Q: What Poisson's ratio has been measured for Ag (polycrystal, annealed, 99.95% pure, 298 K)?
A: 0.38.

Q: What Poisson's ratio has been measured for Mn (cubic)?
A: 0.24.

Q: What Poisson's ratio has been measured for NaI (Fm-3m, polycrystal, NaCl structure, Voigt-Reuss-Hill average of single-crystal constants, 298 K)?
A: 0.272.

Task: give the experimental result for (NH4)2SnCl6 (Hill average of single-crystal elastic constants, 292 K).
Answer: Poisson's ratio 0.24

Q: What Poisson's ratio has been measured for CaF2 (298 K)?
A: 0.26.

Q: What Poisson's ratio has been measured for Al (polycrystal, Hill average of single-crystal elastic constants, 293.2 K)?
A: 0.357.

Task: give the experimental result for Mg2SiO4 (polycrystal, orthorhombic, polycrystal average from single-crystal data, 293 K).
Answer: Poisson's ratio 0.239

Task: give the experimental result for Ge (cubic, 298 K).
Answer: Poisson's ratio 0.2105

Task: give the experimental result for Pt (298 K).
Answer: Poisson's ratio 0.34

Task: give the experimental result for Nb (quasi-isotropic, 298 K).
Answer: Poisson's ratio 0.3951

Task: give the experimental result for Si3N4 (ceramic, β, hot-pressed, MgO additive, minor oxynitride and WC inclusions).
Answer: Poisson's ratio 0.26

Task: give the experimental result for NaClO3 (cubic, Hill average of single-crystal constants, 298 K).
Answer: Poisson's ratio 0.271

Task: give the experimental result for Ca5(PO4)3OH (powder, apatite, natural mineral, isotropic compact, extrapolated from high pressure to full density).
Answer: Poisson's ratio 0.27

Task: give the experimental result for B4C (ceramic, hot-pressed, 97% purity, about 99% dense, unstressed, 298 K).
Answer: Poisson's ratio 0.185

Task: give the experimental result for RbI (Fm-3m, polycrystal, NaCl structure, Voigt-Reuss-Hill average of single-crystal constants, 298 K).
Answer: Poisson's ratio 0.304

Task: give the experimental result for TiB2 (ceramic, 0.16 wt% Ni added, density 4.56 g/cm3, 6.0 um grains).
Answer: Poisson's ratio 0.11

Task: give the experimental result for Al (isotropic, typical value, 298 K).
Answer: Poisson's ratio 0.33

Task: give the experimental result for HfC0.967 (ceramic, hot-pressed, 3% porosity, adjusted to zero porosity, 298 K).
Answer: Poisson's ratio 0.18

Task: give the experimental result for Al2O3 (ceramic, >99% alumina, 873 K).
Answer: Poisson's ratio 0.25

Task: give the experimental result for Al2O3.
Answer: Poisson's ratio 0.25

Task: give the experimental result for Cu0.53Ni0.47 (300 K).
Answer: Poisson's ratio 0.32

Q: What Poisson's ratio has been measured for Fe0.9943Mo0.0057 (minor C, Si, Mn, 0.27% Ni impurities, 298 K)?
A: 0.34.

Q: What Poisson's ratio has been measured for Bi2Te2.7Se0.3 (polycrystal, nominal composition, Te-deficient, n-type)?
A: 0.265.

Task: give the experimental result for ZrC (298 K).
Answer: Poisson's ratio 0.19

Q: What Poisson's ratio has been measured for SiC (ceramic, alpha, sintered, >98 wt% SiC, bulk density 3.14-3.18 g/cm3, 1273 K)?
A: 0.118.

Q: What Poisson's ratio has been measured for BaTiO3 (ceramic, about 99% dense, 298 K)?
A: 0.34.

Q: What Poisson's ratio has been measured for Si3N4 (ceramic, hot-pressed, 1% MgO additive, Norton NC-132, 298 K)?
A: 0.27.

Task: give the experimental result for ZrNiSn (polycrystal, half-Heusler).
Answer: Poisson's ratio 0.249

Q: What Poisson's ratio has been measured for Ni (polycrystal, 99.5% commercial purity)?
A: 0.31.

Task: give the experimental result for Cu (polycrystal, 99.9% pure).
Answer: Poisson's ratio 0.355

Task: give the experimental result for PbSe (polycrystal, PECS sintered).
Answer: Poisson's ratio 0.27

Q: What Poisson's ratio has been measured for U0.8Pu0.2N (Fm-3m, rock-salt)?
A: 0.275.